[lab-measured] Al2O3 (R-3c, corundum type, ruby, 0.4 mol% Cr, K' fixed at 4, 300 K): bulk modulus = 257 GPa